Reported measurements

composition & method & refractive index \\
\hline
K2Si4O9 (at 589 nm, middle principal value) & experiment & 1.5 \\
Pb3(PO4)2 (at 687 nm, in the basal plane) & experiment & 2 \\
NH4H2PO4 (at 633 nm, in the basal plane) & experiment & 1.5 \\
LiNbO3 (at 454.5 nm, Li-rich, Li/Nb = 0.996, vapour transport equilibrated, in the basal plane, 298 K) & experiment & 2.4 \\